Experimental results

- Fe (100 K): linear thermal expansion coefficient (measured) 5.6 10⁻⁶/K
- Nb (Im-3m, A2, 573 to 1273 K): linear thermal expansion coefficient (measured) 7.88 10⁻⁶/K
- Mg2SiO4 (Pnma, ceramic, forsterite): linear thermal expansion coefficient (measured) 9.8 10⁻⁶/K
- Al2O3 (ceramic, technical ceramic, density 3.85 g/cm3, 293 to 1273 K): linear thermal expansion coefficient (measured) 8 10⁻⁶/K
- Fe (α bcc): linear thermal expansion coefficient (measured) 11.9 10⁻⁶/K
- U0.8Pu0.2O2 (Fm-3m, fluorite, 298 K): linear thermal expansion coefficient (measured) 9.4 10⁻⁶/K
- Al2O3 (sapphire): linear thermal expansion coefficient (measured) 6.84 10⁻⁶/K
- Cs (298 K): linear thermal expansion coefficient (measured) 97 10⁻⁶/K
- SrO (cubic, 298 to 773 K): linear thermal expansion coefficient (measured) 12.4 10⁻⁶/K
- MgO (periclase, mean up to 600 C): linear thermal expansion coefficient (measured) 13 10⁻⁶/K
- NaCl (12 K): linear thermal expansion coefficient (measured) 0.11 10⁻⁶/K
- Pd (Fm-3m, fcc, 293 K): linear thermal expansion coefficient (measured) 12.4 10⁻⁶/K
- Ca (300 K): linear thermal expansion coefficient (measured) 22.4 10⁻⁶/K
- Si (573 K): linear thermal expansion coefficient (measured) 3.84 10⁻⁶/K
- LaCo0.8Fe0.1Ni0.1O3 (oxygen-nonstoichiometric (3-δ), may include chemical expansion, 298 to 1100 K): linear thermal expansion coefficient (measured) 20.8 10⁻⁶/K
- C (graphene, suspended graphene, in the basal plane, 300 K): linear thermal expansion coefficient (measured) -7 10⁻⁶/K